Laboratory data

According to lab measurements, Mn2F5 (powder, orthorhombic, 298 K) has a unit cell of a = 15.44 Å, b = 7.27 Å, c = 6.17 Å. In the laboratory, PtAs2 (Pa-3, C2) shows a unit cell of a = 5.96 Å. In the laboratory, NaFeBP2O8(H2O)3 (hexagonal) shows a unit cell of c = 15.861 Å. According to lab measurements, PbSeO3 (molybdomenite, monoclinic) has a unit cell of b = 5.514 Å. In the laboratory, Pb4(OH)4Pb(S2O3)3 (cubothioplumbite, cubic) shows a unit cell of a = 14.918 Å. According to lab measurements, MoS2 (monolayer) has a unit cell of a = 3.17 Å. In the laboratory, BiMg2(VO4)O2 shows a unit cell of a = 7.914 Å, b = 12.246 Å, c = 5.444 Å. In the laboratory, NaNH2BH3 (orthorhombic) shows a unit cell of c = 5.674 Å.